[experimental] Ga2O3 (powder, 3s, C 1s at 284.6 eV, for Ga): core-level binding energy = 160.6 eV
[experimental] SnO2 (film, 3d3/2, electron-beam evaporated film, for Sn): core-level binding energy = 495.6 eV
[experimental] Pd (4p, for Pd): core-level binding energy = 52 eV
[experimental] Si3N4 (1s, for N): core-level binding energy = 397.4 eV
[experimental] NiO (O 1s, referenced to adventitious C 1s at 284.6 eV, for O): core-level binding energy = 530 eV
[experimental] CoO (2p3/2, for Co): core-level binding energy = 780.4 eV
[experimental] BN (film, cubic, 1s, for N): core-level binding energy = 399.3 eV
[experimental] SnSe (Se 3d (3/2, 5/2 unresolved), for Se): core-level binding energy = 54.2 eV
[experimental] KNCS (1s, for N): core-level binding energy = 398.5 eV
[experimental] Mo (N2 edge (4p1/2), for Mo): core-level binding energy = 37.6 eV
[experimental] NaCl (2p, for Cl): core-level binding energy = 198 eV
[experimental] Ag0.49Au0.51 (4d5/2, for Au): core-level binding energy = 335.1 eV